Values from experiment

formula & method & static permittivity \\
\hline
BaTi0.6Ni0.2W0.2O3 (ceramic, at microwave frequency) & experiment & 29.8 \\
BiFeO3 (ceramic, combustion-synthesised) & experiment & 46 \\
B (R-3m, β-rhombohedral, in the basal plane) & experiment & 11.55 \\
TeO2 (tetragonal, along c, 298 K) & experiment & 24.7 \\
K0.44Na0.52Li0.04Nb0.84Ta0.1Sb0.06O3 (at 1 kHz) & experiment & 1560 \\
Al2O3 (ceramic, at 1 MHz) & experiment & 9.5 \\
Ba0.95Sr0.05Y0.5Ta0.5O3 (ceramic, microwave frequency) & experiment & 33 \\
Al2O3 (film, anodic oxidation) & experiment & 8 \\
Si3N4 (amorphous, film, printed as SiN, barrier film) & experiment & 7 \\
ZnO (along c, 303 K) & experiment & 10.9 \\
ZnO (Y-cut shear-wave transducer plate, in the basal plane) & experiment & 8.33 \\
ZnO (along c) & experiment & 9 \\
PbNb2O6 (ceramic, about 96% dense, sintered at 1250 C, 298 K) & experiment & 430 \\
ZnO (P63mc, wurtzite, along c) & experiment & 8.8 \\
BaTi0.85Mn0.15O3 (ceramic, microwave frequency) & experiment & 60 \\
S (described as non-crystalline, slowly varying field) & experiment & 3.84 \\